Reported measurements

Ca8(UO2)4(CO3)12(H2O)21 (pseudomarkeyite) by measurement -> monoclinic angle β 103.95 °
KAl3Si3O11 (powder, dehydroxylated muscovite, natural muscovite heated to 1095 °C, near structural breakdown) by measurement -> monoclinic angle β 93.36 °
Ca3Mg3(UO2)2(CO3)6(OH)4(H2O)18 (rabbittite) by measurement -> monoclinic angle β 90 °
SrMn3P4O14 (powder, 4 K) by measurement -> monoclinic angle β 111.7 °
Na4Sn4(NH3)11.5 by measurement -> monoclinic angle β 90.32 °
La2(OH)4SO4(H2O)2 (powder) by measurement -> monoclinic angle β 90.454 °
Al4(PO4)3(OH)3 (trolleite, monoclinic) by measurement -> monoclinic angle β 99.9 °
(NH4)2Ce(NO3)6 by measurement -> monoclinic angle β 91.36 °
Fe2(CO3)(OH)2 (chukanovite) by measurement -> monoclinic angle β 97.78 °
SnCl4(S8O)2 by measurement -> monoclinic angle β 91.82 °
LiNdP4O12 (monoclinic, alternative cell with c 13.25 A) by measurement -> monoclinic angle β 143.62 °
CdLu4S7 (monoclinic) by measurement -> monoclinic angle β 105.4 °
BaAl2Si2O8 (celsian) by measurement -> monoclinic angle β 115.2 °
Cs8Ta6O19(H2O)14 (monoclinic) by measurement -> monoclinic angle β 99.97 °
Na9Sb(Ge2Te6)2 (monoclinic) by measurement -> monoclinic angle β 122.23 °
Pb5(CrO4)2(PO4)2(H2O) (embreyite) by measurement -> monoclinic angle β 103.08 °
Ca8Al4(OH)24(CO3)Cl2(H2O)9.6 (hydrocalumite) by measurement -> monoclinic angle β 104.22 °
Hg3Se2HfCl6 (monoclinic) by measurement -> monoclinic angle β 91.992 °
MgCl2(H2O)6 (bischofite, monoclinic) by measurement -> monoclinic angle β 94 °
Al2(PO4)(VO4)(H2O)8 (schoderite) by measurement -> monoclinic angle β 91.83 °
CrTm4S7 (Y5S7 type) by measurement -> monoclinic angle β 105.55 °
Ca(N3)2(H2O)1.5 by measurement -> monoclinic angle β 106.7 °
K1.46Sn3.09Bi7.45Se15 by measurement -> monoclinic angle β 98.55 °
LiFeSi2O6 (clinopyroxene) by measurement -> monoclinic angle β 110.16 °
Al2(PO4)(VO4)(H2O)8 (schoderite, monoclinic, alternative smaller cell) by measurement -> monoclinic angle β 79 °
Ca4Si2O7F2 (cuspidine) by measurement -> monoclinic angle β 110 °
MnCrF5 (monoclinic, 298 K) by measurement -> monoclinic angle β 115.46 °
BiVO4 (powder, monoclinic scheelite) by measurement -> monoclinic angle β 90.206 °
K2Na4Y2(Si8O19)2(H2O)10 (monteregianite-(Y), P2_1/n setting) by measurement -> monoclinic angle β 93.85 °
RbCrI3 (powder, γ, 1.2 K) by measurement -> monoclinic angle β 96.88 °
Ba2.62Pb1.38Sb4S10 by measurement -> monoclinic angle β 99.488 °
Nd2P6O18(H2O)12 by measurement -> monoclinic angle β 96.92 °